As measured, Li3N is found to have a unit cell of a = 3.658 Å, c = 3.882 Å. LuFeMgO4 (R-3m, (1,1)-type) was studied experimentally, and its unit cell equals a = 3.415 Å. Gd6Al3.33S14 (Ce6Al3.33S14 type) was studied experimentally, and its unit cell equals a = 9.72 Å, c = 6.06 Å. As measured, CrS (NiAs type) is found to have a unit cell of a = 3.455 Å, c = 5.766 Å. As measured, Na0.64WO3 (Pm-3m, cubic perovskite) is found to have a unit cell of a = 3.834 Å. As measured, CaIr4Sb10.2Sn1.8 (Im-3, filled skutterudite) is found to have a unit cell of a = 9.287 Å. LiGa (Fd-3m, NaTl type (B32)) was studied experimentally, and its unit cell equals a = 6.207 Å. As measured, Bi (hexagonal axes) is found to have a unit cell of a = 4.546 Å, c = 11.86 Å. As measured, NaAl2(AlSi3O10)(OH)2 (paragonite-1M) is found to have a unit cell of a = 5.139 Å, b = 8.885 Å, c = 9.75 Å. As measured, Ge (Fd-3m, powder, diamond) is found to have a unit cell of a = 5.653 Å. As measured, WFeB (TiNiSi type) is found to have a unit cell of a = 5.832 Å, b = 3.163 Å, c = 6.811 Å. As measured, Ce0.70B6 (metal-deficient limit of homogeneity range) is found to have a unit cell of a = 4.141 Å. CeOBr (P4/nmm, PbFCl type) was studied experimentally, and its unit cell equals a = 4.138 Å, c = 7.487 Å. Ba(Ba0.5Re0.5)O3 (tetragonal perovskite) was studied experimentally, and its unit cell equals a = 8.65 Å, c = 8.33 Å. GdPd3 (304 K) was studied experimentally, and its unit cell equals a = 4.085 Å. LaScO3 (film, orthorhombic, epitaxial twinned film on SrTiO3(100)) was studied experimentally, and its unit cell equals c = 8.06 Å. MoS2 (β (hP6)) was studied experimentally, and its unit cell equals a = 3.16 Å, c = 12.294 Å. NaSbTe2 (cubic, quenched, metastable) was studied experimentally, and its unit cell equals a = 6.327 Å. Pt5La (P6/mmm, Cu5Ca type) was studied experimentally, and its unit cell equals a = 5.386 Å, c = 4.378 Å. Tb2O2S (hexagonal) was studied experimentally, and its unit cell equals a = 3.81 Å, c = 6.6 Å. GdBa2Cu3O7 (ceramic, oxygen content not determined) was studied experimentally, and its unit cell equals a = 3.855 Å, b = 3.872 Å. As measured, Cu1.78S (roxbyite) is found to have a unit cell of a = 53.79 Å, b = 30.9 Å, c = 13.36 Å. Mg3AlBN4 (rhombohedral) was studied experimentally, and its unit cell equals a = 3.439 Å, c = 31.43 Å. As measured, Mo2N (film, fcc, sputtered film, 64.7 at.% Mo, 35.3 at.% N, under compressive residual stress) is found to have a unit cell of a = 4.18 Å. MgZn2 (hP12) was studied experimentally, and its unit cell equals a = 5.18 Å. As measured, PbO (P4/nmm, α-PbO litharge, tetragonal) is found to have a unit cell of a = 3.98 Å, c = 5.023 Å. As measured, K2NpF6 (P-62m, β1) is found to have a unit cell of a = 6.56 Å, c = 3.73 Å. InP (cubic) was studied experimentally, and its unit cell equals a = 5.87 Å. As measured, U3O8 (α, orthorhombic, C2mm setting, 298 K) is found to have a unit cell of a = 6.72 Å, b = 11.96 Å, c = 4.15 Å. LaNi3 (hexagonal) was studied experimentally, and its unit cell equals a = 5.083 Å, c = 25.09 Å. As measured, NaAl3(PO4)2(OH)4 (brazilianite, monoclinic) is found to have a unit cell of a = 11.233 Å. As measured, KAuTe (P63/mmc, InNi2 (filled NiAs) type) is found to have a unit cell of a = 4.646 Å, c = 9.744 Å.